{"formula": "CoPS3 (one of three inequivalent bond pairs in MS6 octahedron, for Co-S)", "source": "measured", "bond length [Å]": 2.491}
{"formula": "Na2(HSO4)2(H2SO4) (mean S-OH, protonated O, H2SO4 tetrahedra, for S-O)", "source": "measured", "bond length [Å]": 1.524}
{"formula": "Ar (Fm-3m, fcc, for Ar-Ar)", "source": "measured", "bond length [Å]": 3.84}
{"formula": "NaBO2 (7-coordinate Na site, for Na-O)", "source": "measured", "bond length [Å]": 2.51}
{"formula": "CsNiF3 (mean, 12-coordinated Cs site I, for Cs-F)", "source": "measured", "bond length [Å]": 3.22}
{"formula": "PuFe2 (Fd-3m, Cu2Mg type, for Fe-Fe)", "source": "measured", "bond length [Å]": 2.542}
{"formula": "MgAl2O4 (Fd-3m, spinel, octahedral Al, for Al-O)", "source": "measured", "bond length [Å]": 1.929}
{"formula": "UPd2Si2 (I4/mmm, ThCr2Si2 type, for U-Pd)", "source": "measured", "bond length [Å]": 3.241}
{"formula": "CaAl2Si2O8 (anorthite, mean, 7-coordinated Ca, for Ca-O)", "source": "measured", "bond length [Å]": 2.493}
{"formula": "Ti(ClO4)4 (C2/c, monoclinic, shortest, terminal O, for Cl-O, 173 K)", "source": "measured", "bond length [Å]": 1.38}
{"formula": "Sn2(OH)PO4 (mean, 3-coordinate Sn, for Sn-O)", "source": "measured", "bond length [Å]": 2.14}
{"formula": "Ag (Fm-3m, fcc, for Ag-Ag, 298 K)", "source": "measured", "bond length [Å]": 2.89}